Values from experiment

- Pu (δ, 598 K): thermal conductivity (measured) 10.97 W/(m K)
- SiO2 (quartz, along c, 83 K): thermal conductivity (measured) 50.2 W/(m K)
- Mo2B5 (Mo2B5 type): thermal conductivity (measured) 50 W/(m K)
- TiO2 (P42/mnm, rutile, in the basal plane, 300 K): thermal conductivity (measured) 9.3 W/(m K)